## NiCO3
Measured results
magnetic order: antiferromagnetic

## GdRh2Si2 (in-plane ferromagnetic layers, staggered stacking)
Measured results
magnetic order: antiferromagnetic

## K2CuF4 (planar ferromagnetism in (001) layers)
Measured results
magnetic order: ferromagnetic

## NdCoAsO (polycrystal, zero-field ground state; ferromagnetic at intermediate temperature)
Measured results
magnetic order: antiferromagnetic